Measured properties

By experiment, one obtains for BaIr0.52Zn0.52Fe10.96O19 (M-type hexaferrite) a Curie temperature of 560 K. By experiment, one obtains for Y2PrFe5O12 (Ia-3d, garnet) a Curie temperature of 550 K. Measurements on Tb (P63/mmc, hcp, ferromagnetic to antiferromagnetic transition, weak field) yield a Curie temperature of 218 K. Measurements on GdFe3 (R-3m, PuNi3 type) yield a Curie temperature of 725 K. Measurements on Eu2CrSbO7 yield a Curie temperature of 4 K. Measurements on Sr2FeMoO6 (perovskite) yield a Curie temperature of 420 K. By experiment, one obtains for Li0.41Zn0.18Fe2.41O4 a Curie temperature of 823 K. By experiment, one obtains for Tb0.75Y0.25Co3B2 a Curie temperature of 17 K. Measurements on GdGa yield a Curie temperature of 200 K. Measurements on Gd1.2Cd (approximate) yield a Curie temperature of 280 K. Measurements on Co84W6Zr10 (amorphous) yield a Curie temperature of 726 K. By experiment, one obtains for Cu(NH4)2Br4(H2O)2 a Curie temperature of 1.74 K. By experiment, one obtains for Cr2Te3 (film, 5.5 nm thick, CVD on mica) a Curie temperature of 280 K. By experiment, one obtains for Co (hcp at room temperature) a Curie temperature of 1403 K. Measurements on Sr2FeMoO6 yield a Curie temperature of 415 K. By experiment, one obtains for La0.7Ca0.1Pb0.2Mn0.85Al0.075Sn0.075O3 a Curie temperature of 290 K. Measurements on Co82Mo10Zr8 (amorphous) yield a Curie temperature of 849 K. Measurements on Y3Fe5O12 (garnet, approximate) yield a Curie temperature of 563 K. By experiment, one obtains for MnB2 a Curie temperature of 157 K. Measurements on Dy0.6Ho0.4Al2 (in a field of 19 kOe) yield a Curie temperature of 61 K. By experiment, one obtains for GdAl2 (Laves phase) a Curie temperature of 165 K. Measurements on TbFe2H4 (nominal hydrogen content) yield a Curie temperature of 303 K. By experiment, one obtains for Tb (P63/mmc, hcp, ferromagnetic to antiferromagnetic transition) a Curie temperature of 218 K. Measurements on DyPt2Al3 (polycrystal, YPt2Al3 type) yield a Curie temperature of 10.8 K. By experiment, one obtains for TbN (Fm-3m, NaCl type) a Curie temperature of 38 K. By experiment, one obtains for RhMnGe (C22 type) a Curie temperature of 622 K. By experiment, one obtains for La0.8Ca0.2MnO3 (perovskite) a Curie temperature of 230 K. By experiment, one obtains for Cu2FeO3F a Curie temperature of 658 K. Measurements on CeCo12B6 (R-3m) yield a Curie temperature of 134.3 K. Measurements on Fe40Ni40Si13B7 (amorphous, scaling fit to peak hyperfine field, polynomial field distribution) yield a Curie temperature of 509.9 K. Measurements on Pt1.01Mn0.99Sn (slow-cooled) yield a Curie temperature of 353 K. Measurements on CrSBr (monolayer, FeOCl type) yield a Curie temperature of 146 K.